As measured, PrSF (P4/nmm, powder, PbFCl type) is found to have a unit cell of c = 6.92 Å. NaNO3 (R-3c, calcite type) was studied experimentally, and its unit cell equals a = 5.07 Å, c = 16.81 Å. Mg (P63/mmc, polycrystal, hcp, minor phase in as-cast Mg-Ni-Cu(-Y) alloy) was studied experimentally, and its unit cell equals c = 5.21 Å. Li0.005Ni0.995O1.057 (NaCl-type, 298 K) was studied experimentally, and its unit cell equals a = 4.167 Å. As measured, PdO (P42/mmc, tetragonal, 1023 K) is found to have a unit cell of a = 3.062 Å, c = 5.373 Å. As measured, NH4Br (Pm-3m, B2 (CsCl type), phase stable below 411 K) is found to have a unit cell of a = 4.06 Å. As measured, Nd2O2S (P-3m1, La2O3 type) is found to have a unit cell of a = 3.946 Å, c = 6.79 Å. Pu (γ, 508 K) was studied experimentally, and its unit cell equals a = 3.159 Å, b = 5.768 Å, c = 10.162 Å.